- AgI (β, constant electric field, 298 K): elastic constant C11 (measured) 29.3 GPa
- SrF2 (cubic, 298 K): elastic constant C11 (measured) 124 GPa